compound & method & formation enthalpy [kJ/mol] \\
\hline
ZrPt3 (298 K) & experiment & -552 \\